Reported measurements

In the laboratory, PbZr0.52Ti0.48O3 (tetragonal) shows a unit cell of a = 4.04 Å, c = 4.15 Å.

In the laboratory, NH4Br (Pm-3m, CsCl type) shows a unit cell of a = 4.047 Å.